Experimental results

Task: give the experimental result for Sr (molar heat of atomization).
Answer: cohesive energy 164 kJ/mol

Q: What cohesive energy has been measured for Ir (atomization enthalpy of standard state, 298 K)?
A: 669 kJ/mol.

Q: What cohesive energy has been measured for Be (enthalpy of atomisation)?
A: 325 kJ/mol.

Task: give the experimental result for In (enthalpy of formation of gaseous atoms at 298 K, 298 K).
Answer: cohesive energy 238 kJ/mol

Task: give the experimental result for Au (Fm-3m, fcc, standard enthalpy of atomisation, 298 K).
Answer: cohesive energy 366 kJ/mol

Task: give the experimental result for Mg (molar heat of atomization).
Answer: cohesive energy 148 kJ/mol

Task: give the experimental result for B (heat of sublimation at 0 K, 0 K).
Answer: cohesive energy 550 kJ/mol

Task: give the experimental result for As.
Answer: cohesive energy 285 kJ/mol

Q: What cohesive energy has been measured for Ti (enthalpy of atomization from standard state, 298 K)?
A: 471 kJ/mol.

Q: What cohesive energy has been measured for Ru (hcp, enthalpy of sublimation)?
A: 650 kJ/mol.

Q: What cohesive energy has been measured for U (enthalpy of atomisation)?
A: 523 kJ/mol.

Q: What cohesive energy has been measured for Fe (atomisation enthalpy at 25 C, 298 K)?
A: 416 kJ/mol.